Experimental results

| composition | defect level above the valence band [eV], measured |
|---|---|
| Ge (acceptor, after plastic deformation, for divacancy) | 0.1 |
| Si (donor, irradiated bulk Si, for divacancy) | 0.2 |
| Ge (donor, D+ state, for Co) | 0.083 |
| Si (stable trigonal pair, interstitial Fe next to substitutional B, for Fe-B pair) | 0.1 |